Reported measurements

NbSe2 (2H) was studied experimentally, and its superconducting temperature equals 7.4 K.
Hf0.14Re0.86 (I-43m, alpha-Mn type, cI58) was studied experimentally, and its superconducting temperature equals 5.9 K.
As measured, ZrRhSi (Pnma, Co2P type) is found to have a superconducting temperature of 10 K.
Ba0.72K0.28Fe2As2 was studied experimentally, and its superconducting temperature equals 30 K.
Na2RbC60 (sc) was studied experimentally, and its superconducting temperature equals 3.5 K.
(V0.93Mn0.07)3Si (Pm-3n, Cr3Si type) was studied experimentally, and its superconducting temperature equals 16 K.
As measured, HgBa2CaCu2O6 (P4/mmm, maximum Tc, oxygen content 6+δ) is found to have a superconducting temperature of 127 K.
As measured, Ga (amorphous, strongly disordered) is found to have a superconducting temperature of 8.4 K.
Dy1.2Mo6Se8 (Chevrel phase, rhombohedral) was studied experimentally, and its superconducting temperature equals 5.8 K.
Tl0.5Pb0.5Sr2Ca0.8Y0.2Cu2O7 (Tl1212) was studied experimentally, and its superconducting temperature equals 108 K.
Bi2Sr2Ca2Cu3O10 (approximate, often with partial Pb substitution for Bi) was studied experimentally, and its superconducting temperature equals 110 K.
As measured, Ta0.335Nb0.335Hf0.11Zr0.11Ti0.11Al0.3 (Im-3m, bcc) is found to have a superconducting temperature of 3 K.
Bi4Sr3Ca2.5Tm0.5Cu4O16 (ceramic, Bi 2212, nominal composition) was studied experimentally, and its superconducting temperature equals 83 K.
As measured, YBa2Cu4O8 (Y-124, nominal formula, oxygen content slightly off-stoichiometric (y unspecified)) is found to have a superconducting temperature of 80 K.
As measured, TaS1.2Se0.8 is found to have a superconducting temperature of 3.9 K.
Y3Rh4Sn13 (Pr3Rh4Sn13 type, cP40) was studied experimentally, and its superconducting temperature equals 3.2 K.
As measured, FeTe0.8S0.2 (polycrystal, zero resistivity, exposed to air 110 days) is found to have a superconducting temperature of 7.2 K.
U6Mn was studied experimentally, and its superconducting temperature equals 2.2 K.
UBe13 was studied experimentally, and its superconducting temperature equals 0.86 K.
YBa2Cu3O7 (orthorhombic perovskite-like, YBa2Cu3O7-δ) was studied experimentally, and its superconducting temperature equals 93 K.
Zr0.75Rh0.25 (amorphous, as-prepared, not annealed) was studied experimentally, and its superconducting temperature equals 4.3 K.
As measured, HoMo6S8 (upper critical temperature, reentrant superconductor) is found to have a superconducting temperature of 1.2 K.
La80Au20 (amorphous, metallic glass) was studied experimentally, and its superconducting temperature equals 3.5 K.
As measured, La1.84Sr0.16CuO4 (optimal Tc, nominal oxygen content) is found to have a superconducting temperature of 38 K.
As measured, (La0.92Ba0.08)2CuO4 is found to have a superconducting temperature of 30 K.
As measured, LaFeAsO0.9F0.1 (polycrystal, Fe/Ti-sheathed powder-in-tube wire) is found to have a superconducting temperature of 25 K.
As measured, YBa2Cu3O7 (film, zero resistance, 68 nm c-axis film on YSZ) is found to have a superconducting temperature of 88 K.
As measured, Zr (zero field) is found to have a superconducting temperature of 0.75 K.
As measured, AlSr2Ca4Cu5O13 (Al-1245, synthesised under high pressure) is found to have a superconducting temperature of 83 K.
As measured, KTl1.5C4 (stage 1) is found to have a superconducting temperature of 2.7 K.
Tl2Ba2Ca2Cu3O10 (Tl-2223, optimally doped) was studied experimentally, and its superconducting temperature equals 125 K.
As measured, Nb60Zr20Si16C4 (amorphous) is found to have a superconducting temperature of 4.7 K.